Experimental results

Task: give the experimental result for NiF2 (P42/mnm, rutile, longer of two Ni-F distances, for Ni-F).
Answer: bond length 2.01 Å